Experiments find that NaCl has a Schottky defect formation energy of 240 kJ/mol.